Experimental results

Ni0.60Cu0.32Si0.07 was studied experimentally, and its Curie temperature equals 14 K.
As measured, CoFeGaO4 (spinel) is found to have a Curie temperature of 467 K.
As measured, Tb (P63/mmc, hcp, transition to helical antiferromagnet) is found to have a Curie temperature of 218 K.
UPSe (P4/nmm, PbFCl type) was studied experimentally, and its Curie temperature equals 105 K.
Co2MnGe was studied experimentally, and its Curie temperature equals 900 K.
As measured, Gd0.56Nb0.44 (amorphous) is found to have a Curie temperature of 48 K.
As measured, ZrZn2 (polycrystal) is found to have a Curie temperature of 26.8 K.
As measured, Ho is found to have a Curie temperature of 17.5 K.
Sr2CrMoO6 (Fm-3m) was studied experimentally, and its Curie temperature equals 450 K.
ErCl3(H2O)6 was studied experimentally, and its Curie temperature equals 0.356 K.
As measured, Ba2FeMoO6 (double perovskite) is found to have a Curie temperature of 340 K.
As measured, Fe1.8Ge0.1Cu1.1O4 (approximate) is found to have a Curie temperature of 709 K.
La0.8Sr0.2MnO3 was studied experimentally, and its Curie temperature equals 310 K.
GdCl3 (hexagonal) was studied experimentally, and its Curie temperature equals 2.21 K.
As measured, CoFeNiPt (Fm-3m, polycrystal, fcc) is found to have a Curie temperature of 851 K.
Cu2MnIn was studied experimentally, and its Curie temperature equals 500 K.
As measured, Ni53Mn25Al22 is found to have a Curie temperature of 310 K.
Fe2.83N (ε) was studied experimentally, and its Curie temperature equals 498 K.
Cr0.25NbSe2 was studied experimentally, and its Curie temperature equals 79 K.
CeCuGe was studied experimentally, and its Curie temperature equals 10.5 K.
As measured, YFe9Cr3 (I4/mmm, ThMn12 type) is found to have a Curie temperature of 385 K.
As measured, Fe0.879Si0.121 is found to have a Curie temperature of 973 K.
As measured, NiMnSb (half-Heusler C1b) is found to have a Curie temperature of 770 K.
CaCu2.3Mn4.7O12 (Im-3, perovskite-related, cubic Im3, nominally CaCu3Mn4O12, composition from neutron refinement) was studied experimentally, and its Curie temperature equals 350 K.